Laboratory data

- PuF3 (P-3c1, LaF3 type): density (measured) 9.33 g/cm³
- H2O (ice XVII, emptied hydrogen hydrate): density (measured) 0.85 g/cm³
- K2Ti6O13 (whisker): density (measured) 3.5 g/cm³
- BeAl2O4 (chrysoberyl, from specific gravity): density (measured) 3.73 g/cm³
- KAl3Si3O10(OH)2 (muscovite, 298 K): density (measured) 2.9 g/cm³
- NH3OHAl(SO4)2(H2O)12 (cubic alum): density (measured) 1.668 g/cm³
- NdCl3(H2O)6 (monoclinic): density (measured) 2.282 g/cm³
- B4C: density (measured) 2.4 g/cm³
- KFe(SO4)2(H2O)12 (alum): density (measured) 1.831 g/cm³
- Na2BaTi2(Si2O7)2 (Ima2, batisite): density (measured) 3.432 g/cm³
- Mn3TeO6 (R-3, Mg3TeO6 type): density (measured) 5.31 g/cm³
- Ni (initial density of shock-wave sample, 298 K): density (measured) 8.874 g/cm³
- Al2O3 (ceramic, corundum, 298 K): density (measured) 4 g/cm³
- Ti0.9V0.1C0.5H0.67 (fcc): density (measured) 4.595 g/cm³
- Si (Fd-3m, diamond, theoretical (fully dense)): density (measured) 2.34 g/cm³
- CuI (F-43m, marshite, cubic, specific gravity of mineral, 298 K): density (measured) 5.68 g/cm³
- Na2S2O4 (P2/c): density (measured) 2.37 g/cm³
- CuO (monoclinic, 293 K): density (measured) 6.45 g/cm³
- SiO2 (cristobalite, 298 K): density (measured) 2.334 g/cm³
- EuS (cubic crystals, 298 K): density (measured) 5.7 g/cm³
- ZnS (F-43m, zincblende): density (measured) 4.03 g/cm³
- TlI (powder, high-temperature cubic, X-ray density, 293 K): density (measured) 7.37 g/cm³
- K3PO4 (orthorhombic, 290 K): density (measured) 2.564 g/cm³
- B2O3 (amorphous, vitreous, approximate): density (measured) 1.83 g/cm³
- Nd2Si2O7 (P21/c, powder, type G (pseudo-orthorhombic, P21/n), 293 K): density (measured) 5.01 g/cm³
- W (1773 K): density (measured) 18.9 g/cm³
- Zr(SO4)2(H2O) (P21/c, α, X-ray density): density (measured) 2.82 g/cm³
- KO2 (298 K): density (measured) 2.16 g/cm³
- LiCl (cubic, 298 K): density (measured) 2.07 g/cm³
- K2Mn2(SO4)3 (P213, manganolangbeinite, specific gravity): density (measured) 3.02 g/cm³
- NaAlSi3O8 (albite, natural, Madagascar): density (measured) 2.62 g/cm³
- As (native arsenic): density (measured) 5.7 g/cm³